Reported measurements

composition	bond length (experimental) [Å]
LaC2 (I4/mmm, tetragonal, for La-C)	2.65